Experimental results

According to lab measurements, V1.92Ti0.08O3 (approximate) has a Néel temperature of 85 K.

According to lab measurements, MnSe has a Néel temperature of 160 K.

In the laboratory, HoZn2 (Imma, KHg2 type) shows a Néel temperature of 12 K.

In the laboratory, Y1.5Nd0.5BaNiO5 shows a Néel temperature of 17 K.

According to lab measurements, CsCuCl3 (3-d ordering of chain compound) has a Néel temperature of 10.4 K.

In the laboratory, CeVO3 (distorted perovskite, V sublattice) shows a Néel temperature of 136 K.

According to lab measurements, La0.38Eu0.29Ca0.33MnO3 (Pnma, polycrystal, orthorhombic Pbnm, approximate) has a Néel temperature of 48 K.

In the laboratory, U2N2As (P-3m1) shows a Néel temperature of 406 K.

In the laboratory, CeMg shows a Néel temperature of 20 K.

In the laboratory, Pt2MnAl shows a Néel temperature of 190 K.

According to lab measurements, GdAuSn (P63/mmc, CaIn2 type) has a Néel temperature of 35 K.

According to lab measurements, Pb3Fe2WO9 (perovskite) has a Néel temperature of 363 K.

In the laboratory, BaFeF5 (I4, tetragonal) shows a Néel temperature of 35 K.

In the laboratory, LaVO3 (perovskite) shows a Néel temperature of 150 K.

According to lab measurements, GdDyErHoTb (hcp) has a Néel temperature of 186 K.

According to lab measurements, Li0.8Cr0.8Ni0.4O2 (R-3m, α-NaFeO2 type, from susceptibility curve) has a Néel temperature of 14 K.

In the laboratory, Cr (single-Q state, incommensurate spin-density wave) shows a Néel temperature of 310.3 K.

In the laboratory, FeCl2 (hexagonal layer, weighted mean of several measurement methods) shows a Néel temperature of 24 K.

In the laboratory, MnCO3 (rhodochrosite) shows a Néel temperature of 32 K.

According to lab measurements, Ba3Fe2MoO9 (hexagonal perovskite) has a Néel temperature of 160 K.

According to lab measurements, CePdAl (P-62m, ZrNiAl type) has a Néel temperature of 2.7 K.

According to lab measurements, YBa2(Cu0.91Fe0.09)3O6.1 (Cu(2) site order, quenched) has a Néel temperature of 415 K.

According to lab measurements, Cr3S4 (C2/m) has a Néel temperature of 280 K.

According to lab measurements, MnTiO3 (I) has a Néel temperature of 63.5 K.

In the laboratory, Nd (c.p.h., labelled ordinary; lower of two ordering temperatures) shows a Néel temperature of 8 K.

According to lab measurements, Eu (Im-3m, bcc) has a Néel temperature of 90.4 K.

According to lab measurements, Cr5S6 has a Néel temperature of 158 K.

According to lab measurements, V2O3 (Cr2O3 type) has a Néel temperature of 168.8 K.

In the laboratory, PrBa2Cu3O7 (Pr sublattice, approximate) shows a Néel temperature of 17 K.

In the laboratory, DyCu2In (Fm-3m, L2_1 (Heusler)) shows a Néel temperature of 3 K.

In the laboratory, EuFe2As2 (ordering of Eu2+ moments, approximate; Fe moments order separately, for Eu) shows a Néel temperature of 20 K.

In the laboratory, LaMnO3 (A-type antiferromagnetic order) shows a Néel temperature of 140 K.